According to lab measurements, Cu (fcc, commercial purity) has a shear modulus of 46 GPa.
In the laboratory, Ti (80 K) shows a shear modulus of 49.7 GPa.